compound & method & band gap [eV] \\
\hline
InSb (F-43m, zincblende, direct, derived from exciton ground-state energy, luminescence and absorption, 2 K) & experiment & 0.24 \\
CdS (direct, mainly room-temperature values) & experiment & 2.42 \\
SiC (R3m, 33R, indirect, exciton energy gap, free-exciton binding energy not added, low temperature, optical absorption and luminescence) & experiment & 3.0 \\
InP (F-43m, zincblende, 300 K) & experiment & 1.35 \\
Xe (solid, solid, at zero pressure) & experiment & 9.3 \\
Cu2BaSnS4 (trigonal) & experiment & 1.96 \\
IrSn1.5Se1.5 (skutterudite) & experiment & 1.24 \\
GaN (77 K) & experiment & 3.4 \\
Xe (Fm-3m, fcc) & experiment & 9.28 \\
CdTe (direct, approximate) & experiment & 1.45 \\
LiF & experiment & 13.6 \\
GaN (F-43m, 3C, direct) & experiment & 3.27 \\
PtS2 (indirect) & experiment & 1.03 \\
GaAs (direct, extrapolated to 0 K, Varshni fit, 0 K) & experiment & 1.52 \\
Al2O3 (film, ALD film on S-passivated GaAs(100), XPS O 1s loss) & experiment & 6.67 \\
PbTe (extrapolated to 0 K, 0 K) & experiment & 0.19 \\